Measured properties

InP (at 1500 nm, r41, unclamped) | lab-measured | Pockels coefficient -1.63 pm/V
CdS (at 10600 nm, hexagonal 6mm, r13, unclamped, relative sign not shown) | lab-measured | Pockels coefficient 2.45 pm/V
LiNbO3 (at 633 nm, r33, clamped, magnitude, 50-86 MHz) | lab-measured | Pockels coefficient 30.8 pm/V
Sr0.61Ba0.39Nb2O6 (r13) | lab-measured | Pockels coefficient 47 pm/V
SiO2 (at 633 nm, α-quartz, r41, unclamped, absolute value) | lab-measured | Pockels coefficient 0.2 pm/V
CuGaS2 (I-42d, at 1150 nm, r63, 298 K) | lab-measured | Pockels coefficient 1.66 pm/V
Ag3AsS3 (at 633 nm, r22, clamped (high frequency)) | lab-measured | Pockels coefficient 1.1 pm/V
BaTiO3 (at 546 nm, tetragonal (4mm), effective r33-(na/nc)^3 r13, clamped) | lab-measured | Pockels coefficient 23 pm/V
Ba2NaNb5O15 (at 633 nm, r33) | lab-measured | Pockels coefficient 48 pm/V
Sr0.75Ba0.25Nb2O6 (r51) | lab-measured | Pockels coefficient 42 pm/V
LiNbO3 (at 633 nm, r22, clamped, absolute value, congruent, 0.625 mol% ZrO2, 298 K) | lab-measured | Pockels coefficient 3.5 pm/V
BaB2O4 (at 633 nm, β, r51, unclamped) | lab-measured | Pockels coefficient 1.7 pm/V
InP (largest coefficient) | lab-measured | Pockels coefficient 1.4 pm/V
Sn2P2S6 (at 633 nm, monoclinic, r111, unclamped, 298 K) | lab-measured | Pockels coefficient 174 pm/V
KNbO3 (at 633 nm, orthorhombic perovskite, r51, clamped, 295 K) | lab-measured | Pockels coefficient 27.8 pm/V
KH2PO4 (paraelectric, point group -42m, r63, unclamped) | lab-measured | Pockels coefficient -10.5 pm/V
CdSe (at 3390 nm, r33, unclamped) | lab-measured | Pockels coefficient 4.3 pm/V
LiNbO3 (at 1320 nm, r33, unclamped, congruent, 10 mol% MgO doped) | lab-measured | Pockels coefficient 34.1 pm/V
ZnTe (at 10600 nm, r41, unclamped (low frequency)) | lab-measured | Pockels coefficient 3.9 pm/V
Ba2NaNb5O15 (at 633 nm, orthorhombic, r13, at 90 MHz) | lab-measured | Pockels coefficient 6.1 pm/V
K3Li2Nb5O15 (at 632.8 nm, tungsten bronze, r42; Nb-rich crystal, 53.5 mol% Nb2O5) | lab-measured | Pockels coefficient 87 pm/V
LiNbO3 (at 3390 nm, trigonal (3m), r22, unclamped) | lab-measured | Pockels coefficient 3.1 pm/V
RbH2PO4 (largest reported component) | lab-measured | Pockels coefficient 15.5 pm/V
KH2PO4 (at 589 nm, r41, unclamped) | lab-measured | Pockels coefficient -8.277 pm/V